Reported measurements

In the laboratory, SiO2 (amorphous, approximate value, 300 K) shows an electron affinity of 0.9 eV.